Reported measurements

By experiment, one obtains for GaI3 (298 K) a formation enthalpy of -57.2 kcal/mol.
Measurements on B2O3 (amorphous, 298 K) yield a formation enthalpy of -300.2 kcal/mol.